Values from experiment

MnP (0 K) was studied experimentally, and its saturation moment per atom equals 0.65 μB.
As measured, Nd2Fe14BH4.9 (77 K) is found to have a saturation moment per atom of 1.68 μB.
As measured, Nd3Fe24.5Cr4.5H5.0 (C2/m, powder, 298 K) is found to have a saturation moment per atom of 1.1 μB.
As measured, La0.8Sr0.2MnO3 (4.2 K) is found to have a saturation moment per atom of 0.78 μB.